Values from experiment

| formula | heat capacity [J/(mol K)], measured |
|---|---|
| W (293 K) | 24 |
| As (mean over 0-100 C, 273 to 373 K) | 26 |
| Lu (hexagonal close-packed, 273 K) | 27 |
| Bi (mean over 0-100 C, 273 to 373 K) | 26 |
| C (Fd-3m, diamond, tabulated as constant-volume specific heat, 300 K) | 6.2 |
| Au(OH)3 (298 K) | 94 |
| Fe (bcc, 298 K) | 25 |
| UO2.25 (298.15 K) | 73 |